Measured properties

formula	standard entropy (measured) [J/(mol K)]
Ho2O3 (cubic, 298.15 K)	158.16
ThO2 (298.15 K)	65.24